Values from experiment

Researchers measured Cu26Ta2Ge6S32 (cubic, as-prepared) and found that its unit cell is a = 10.65 Å. Researchers measured Cr7C3 (hexagonal) and found that its unit cell is a = 13.9 Å, c = 4.52 Å. Researchers measured Bi2Sr2CaCu2O8 (not annealed) and found that its unit cell is a = 5.413 Å, b = 5.411 Å, c = 30.91 Å. Researchers measured UAs (Fm-3m, NaCl type) and found that its unit cell is a = 5.767 Å. Researchers measured FeZn13 (ζ, monoclinic) and found that its unit cell is a = 10.862 Å, b = 7.608 Å, c = 5.061 Å. When Na3MgCl(CO3)2 (Fd-3, northupite) is measured, the unit cell is a = 14.02 Å. When AlPt (film, rhombohedral) is measured, the unit cell is a = 15.634 Å, c = 5.308 Å. When HfSnS3 (orthorhombic) is measured, the unit cell is a = 9.139 Å, b = 3.694 Å, c = 13.875 Å. When Fe0.3Co0.7 (Im-3m, bcc) is measured, the unit cell is a = 2.84 Å. Researchers measured Ti0.969Mo0.031 (α″ martensite (orthorhombic)) and found that its unit cell is c = 4.662 Å. When BaTiO3 (tetragonal, 403 K) is measured, the unit cell is a = 4.003 Å, c = 4.022 Å. Researchers measured Yb0.83Fe4Sb12 (Im-3, filled skutterudite) and found that its unit cell is a = 9.15 Å. When KI (fcc, 298 K) is measured, the unit cell is a = 7.066 Å. When ZrSiS (tetragonal) is measured, the unit cell is c = 8.055 Å. When Sm2Zr2O7 (Fd-3m, pyrochlore) is measured, the unit cell is a = 10.594 Å. When K0.72V10O16 (hollandite type, monoclinic C2/m cell) is measured, the unit cell is a = 14.67 Å, b = 2.889 Å, c = 10.93 Å. When Ca3Li0.275Nb1.775Ga2.95O12 (Ia-3d, garnet, fiber crystal, melt composition) is measured, the unit cell is a = 12.54 Å. Researchers measured Ca3Al2O6 (orthorhombic, stabilised with 5.8% Na2O) and found that its unit cell is a = 15.314 Å, b = 15.394 Å, c = 15.137 Å. Researchers measured Bi2Sr2CaCu2O8 (Bi-2212, orthorhombic Fmmm cell) and found that its unit cell is a = 5.414 Å, b = 5.418 Å, c = 30.89 Å. When Th(WO4)2 (P-3, α, hexagonal) is measured, the unit cell is a = 17.61 Å, c = 6.259 Å. When Mg2Si (Fm-3m, fluorite) is measured, the unit cell is a = 6.37 Å. When PbBi2S4 (galenobismutite) is measured, the unit cell is a = 11.79 Å, b = 14.59 Å, c = 4.1 Å. When Cs3Bi(NO2)6 is measured, the unit cell is a = 11.21 Å. When Li1.6PbTi2S5 (lithium-intercalated PbTi2S5, orthorhombic) is measured, the unit cell is a = 23.26 Å, b = 5.88 Å, c = 35.9 Å. Researchers measured Zr0.6Al0.4O1.8 (powder, monoclinic, metastable solid solution, calcined 1200 C) and found that its unit cell is a = 5.159 Å, b = 5.242 Å, c = 5.322 Å. Researchers measured Li3PaF8 (tetragonal) and found that its unit cell is a = 10.386 Å, c = 10.89 Å. When Eu3Ba2Mn2Cu2O12 (I4/mmm, n = 4 Ruddlesden-Popper-derived, 298 K) is measured, the unit cell is a = 3.885 Å, c = 35.295 Å. Researchers measured Cs3Cr2I9 (P63/mmc, powder, form I) and found that its unit cell is a = 8.044 Å, c = 20.15 Å. When TaH0.8 (β, distorted cell treated as tetragonal) is measured, the unit cell is a = 4.804 Å, c = 3.382 Å. When LaVO3 (Pm-3m, perovskite) is measured, the unit cell is a = 3.91 Å. When Pb1.5U2O6.5 (cubic, pyrochlore-related) is measured, the unit cell is a = 11.16 Å. Researchers measured NaSi (mC32) and found that its unit cell is a = 12.19 Å, b = 6.55 Å, c = 11.18 Å.